compound & method & extinction coefficient \\
\hline
VSi2 (P6222, at 619.9 nm, C40, along c) & experiment & 2.987 \\
Ag (film, at 330 nm) & experiment & 0.53 \\